Experimental results

formula	transverse speed of sound (measured) [km/s]
Cu50Zr50 (amorphous)	1.98
NaCl (isotropic average from single-crystal constants, 450 K)	2.514
CaMg(CO3)2 (dolomite, isotropic polycrystal average)	4.16
Na0.91Ca0.09Al1.09Si2.91O8 (plagioclase, displacement along [100], along [011])	3.1